Reported measurements

By experiment, one obtains for Sc2Sb (P4/nmm, Cu2Sb type) a unit cell of a = 4.205 Å, c = 7.79 Å.
By experiment, one obtains for MgY (Pm-3m, cubic, phase in as-cast multiphase Mg-Ca-Mn-Zr-Y alloy) a unit cell of a = 3.8 Å.
Measurements on Al (Fm-3m, cubic) yield a unit cell of a = 4.049 Å.
Measurements on Zr (β, bcc, 1135 K) yield a unit cell of a = 3.609 Å.
Measurements on Nb3B4 (orthorhombic) yield a unit cell of a = 3.312 Å, b = 14.11 Å, c = 3.143 Å.
Measurements on Tl2Ba2Ca2Cu3O10 (I4/mmm, some Tl/Ca site mixing) yield a unit cell of a = 3.85 Å, c = 35.88 Å.
Measurements on Bi24Ti2O40 (I23, powder, γ-Bi2O3-like (bcc), oxygen content 40-δ) yield a unit cell of a = 10.202 Å.
By experiment, one obtains for Gd2O3 (Ia-3, C-rare earth (bixbyite), not the stable form) a unit cell of a = 10.812 Å.
By experiment, one obtains for AcF3 (tysonite) a unit cell of c = 7.53 Å.
By experiment, one obtains for CeRu4As12 (Im-3, filled skutterudite) a unit cell of a = 8.491 Å.
Measurements on NiSO4(H2O)7 (morenosite) yield a unit cell of a = 11.86 Å, b = 12.08 Å, c = 6.81 Å.
By experiment, one obtains for TiO2 (brookite) a unit cell of a = 5.456 Å, b = 9.182 Å, c = 5.143 Å.
By experiment, one obtains for Zn(H2O)6ZrF6 (J6_1 type) a unit cell of a = 9.79 Å, c = 10.13 Å.
By experiment, one obtains for Ag10Ge3S11 (monoclinic) a unit cell of a = 26.244 Å, b = 6.502 Å, c = 25.083 Å.
Measurements on W (β) yield a unit cell of a = 5.048 Å.
Measurements on CeEr3S6 (monoclinic) yield a unit cell of a = 10.94 Å, b = 11.24 Å, c = 3.96 Å.
Measurements on Bi2O3 (P-421c, β) yield a unit cell of a = 7.743 Å, c = 5.631 Å.
By experiment, one obtains for Ti4AlN3 (hexagonal) a unit cell of c = 23.372 Å.
Measurements on CuZnAs (cubic) yield a unit cell of a = 5.872 Å.
By experiment, one obtains for K3Ir(NO2)6 (J2_1 or related) a unit cell of a = 10.6 Å.
Measurements on SrFe12O19 (P63/mmc, magnetoplumbite (M-type), 298 K) yield a unit cell of a = 5.864 Å, c = 23.03 Å.
By experiment, one obtains for Pt2Ga3 (P-3m1, D5_13) a unit cell of a = 4.22 Å, c = 5.17 Å.
By experiment, one obtains for Ag0.7155Cd0.2845 (299 K) a unit cell of a = 4.151 Å.
By experiment, one obtains for CuPb(SO4)(OH)2 (linarite) a unit cell of c = 4.683 Å.
Measurements on Sr9N2Pb3 (Fm-3m, inverse perovskite, 2x2x2 supercell, nitrogen-deficient, partially ordered nitrogen) yield a unit cell of a = 10.502 Å.
By experiment, one obtains for Zr2Ni (I4/mcm, CuAl2 type) a unit cell of a = 6.49 Å, c = 5.27 Å.
By experiment, one obtains for In2BaO4 (tetragonal) a unit cell of a = 8.247 Å, c = 8.17 Å.
By experiment, one obtains for YScS3 (orthorhombic) a unit cell of a = 7 Å, b = 6.36 Å, c = 9.46 Å.
Measurements on KTiOAsO4 yield a unit cell of a = 13.127 Å.
Measurements on Cu26Ta2Ge5.5S32 (ceramic, cubic, hot-pressed at 750 C, nominal composition) yield a unit cell of a = 10.712 Å.
Measurements on Li0.4CoO2 (R-3m, R-3m, hexagonal cell) yield a unit cell of a = 2.825 Å.
By experiment, one obtains for CuPb1.5SiSe4 (cubic) a unit cell of a = 14.338 Å.